Laboratory data

## TiO (incongruent, approximate)
Lab-measured results
melting point: 1760 °C